Values from experiment

formula	Poisson's ratio (experimental)
KMg3AlSi3O10(OH)2 (phlogopite, natural mineral, Aldan)	0.29
Ti2AlC0.5N0.5	0.18
Gd (P63/mmc, hcp, 300 K)	0.259
Al2O3 (FP alumina fibre)	0.26
LiI (Fm-3m, polycrystal, NaCl structure, Voigt-Reuss-Hill average of single-crystal constants, 298 K)	0.262
B4C (ceramic, hot-pressed armor-grade)	0.17
Sm2SrAl2O7	0.223
NbC0.97 (ceramic, hot-pressed, extrapolated to zero porosity, 298 K)	0.21
Dy2O3 (293 K)	0.313
CsBr (Pm-3m, CsCl structure, Hill average of single-crystal constants, 293 K)	0.266
Ni (commercially pure nickel (Ni 200), 773 K)	0.28
ZnO (P63mc, wurtzite, average computed from measured stiffnesses)	0.356
SiC (4H, 298 K)	0.14
TaC0.994 (ceramic, hot-pressed, 15% porosity, adjusted to zero porosity, 298 K)	0.24
Rh	0.258
NaI	0.28
H2O (ice, isotropic solid, 273 K)	0.33
MgAl2O4 (Fd-3m, spinel, sample density 3.510 g/cm3, 98% of X-ray density, 298 K)	0.294
Cu (polycrystal, commercial purity, 298 K)	0.33
SiO2 (amorphous, fused quartz, isotropic)	0.17
Fe (298 K)	0.27
K (cubic, 298 K)	0.3874
SiC (ceramic, hot-pressed, grade SiC-N)	0.171
K (treated as isotropic solid)	0.312
Al (Fm-3m, polycrystal, fcc, derived from measured elastic moduli)	0.34
Cr2AlC (polycrystal)	0.2
Al (isotropic-solid value)	0.347
Sm0.91Y0.09S (Fm-3m, NaCl type, transverse strain along [001], along [110])	0.024
C (Fd-3m, diamond, indenter)	0.07
BAs (F-43m, (100) face, zincblende, along [100])	0.22
Cu (polycrystal, electrolytic tough pitch, commercial purity, 298 K)	0.33
Mg65Cu25Tb10 (amorphous)	0.31